Reported measurements

- NaV3O8: melting point (measured) 668 °C
- YbB6 (Pm-3m, cubic, CsCl type): melting point (measured) 2370 °C
- HF (solid): melting point (measured) -83 °C
- ErB66: melting point (measured) 2150 °C